Experimental results

Nd2BaZn0.45Cu0.55O5 (ceramic, microwave frequency) by measurement -> static permittivity 18.8
ZrSiO4 (ceramic, zircon, at 1 MHz) by measurement -> static permittivity 9.5
Sr(Ni0.5W0.5)O3 (ceramic, microwave frequency) by measurement -> static permittivity 18
Bi0.992Gd0.008NbO4 (ceramic, low-temperature orthorhombic, at 4.3 GHz, sintered in N2 at 900 C) by measurement -> static permittivity 43.6
Bi0.5Pb0.5Sm0.075Fe0.425Ti0.5O3 (ceramic, tetragonal perovskite, at 100 kHz, 298 K) by measurement -> static permittivity 475.98
BaV2O6 (ceramic, sintered at 550 C for 1 h) by measurement -> static permittivity 11.2
FeSi2 (Cmce, β) by measurement -> static permittivity 29.9
Ba0.5Sr0.5TiO3 (film, 500 nm film, laser ablated, Au and Pt electrodes) by measurement -> static permittivity 467